| compound | density [g/cm³], measured |
|---|---|
| FeBr3 (hexagonal crystals, 298 K) | 4.5 |
| Bi0.95Ho0.05FeO3 (ceramic, rhombohedral perovskite, X-ray density, nominal composition) | 8.36 |
| Mn7(AsO4)2(OH)8 (P21/c, allactite, calculated from lattice constants) | 3.94 |
| SiO2 (β-quartz) | 2.533 |